{"formula": "GaN (acceptor, one of five Zn levels, for Zn)", "source": "experimental", "defect level above the valence band [eV]": 0.65}
{"formula": "GaAs (acceptor, for Si, 77 to 300 K)", "source": "experimental", "defect level above the valence band [eV]": 0.03}
{"formula": "Si (hole trap, Cu-doped Si, for Cu4 complex (formerly called Cu pair))", "source": "experimental", "defect level above the valence band [eV]": 0.1}
{"formula": "Si (for Sn)", "source": "experimental", "defect level above the valence band [eV]": 0.37}
{"formula": "Si (metastable defect, for interstitial Fe-substitutional Ga pair)", "source": "experimental", "defect level above the valence band [eV]": 0.23}
{"formula": "Ge (acceptor, 0/-, substitutional, not corrected for field lowering, for Au)", "source": "experimental", "defect level above the valence band [eV]": 0.135}
{"formula": "Si (donor, substitutional, for Co)", "source": "experimental", "defect level above the valence band [eV]": 0.4}
{"formula": "Si (first donor level (0/+), negative-U, for vacancy)", "source": "experimental", "defect level above the valence band [eV]": 0.05}
{"formula": "GaAs (acceptor, one of five levels, for Cu)", "source": "experimental", "defect level above the valence band [eV]": 0.19}
{"formula": "Si (charge state +, for vacancy)", "source": "experimental", "defect level above the valence band [eV]": 0.12}
{"formula": "Cd0.9Mn0.1Te (acceptor, from quantum defect fit to absorption spectrum, for P, 80 K)", "source": "experimental", "defect level above the valence band [eV]": 0.11}
{"formula": "Si (diamond, acceptor, for B)", "source": "experimental", "defect level above the valence band [eV]": 0.045}
{"formula": "Si (double donor, interstitial, for Mn)", "source": "experimental", "defect level above the valence band [eV]": 0.27}
{"formula": "Ge (substitutional, single acceptor 0/-, p-type, for Ni)", "source": "experimental", "defect level above the valence band [eV]": 0.215}
{"formula": "Ge (acceptor, for Au)", "source": "experimental", "defect level above the valence band [eV]": 0.46}
{"formula": "Ga2O3 (C2/m, film, β, shallow acceptor, activation energy, oxygen annealed, for Ga vacancy-O vacancy complex)", "source": "experimental", "defect level above the valence band [eV]": 0.17}